composition & method & saturation magnetisation [T] \\
\hline
NiFe2O4 (Fd-3m, spinel, 300 K) & experiment & 0.32 \\
Dy (4 K) & experiment & 3.75 \\
NiAl0.45Fe1.55O4 (spinel) & experiment & 0.09 \\
Ni (bulk value) & experiment & 0.61 \\
Fe2O3 (R-3c, hematite, approximate, parasitic ferromagnetism of antiferromagnet) & experiment & 0.00276 \\
Ni (saturation flux density, 99.8% pure) & experiment & 0.61 \\
BaZn2.5Ti2.5Fe7O19 (M-type hexagonal ferrite) & experiment & 0.184 \\
(Ni0.8Fe0.2)0.85Gd0.15 (film, 30 nm sputtered film on glass, Ta cap) & experiment & 0.266 \\
Ni0.70Co0.30 (298 K) & experiment & 0.993 \\
Ni0.488Fe0.512 (nominal 50% Ni by weight, hydrogen annealed) & experiment & 1.596 \\
NiFe2O4 (film, spinel, 14 um jet vapor deposited film, annealed) & experiment & 0.3 \\
CrO2 (298 K) & experiment & 0.647 \\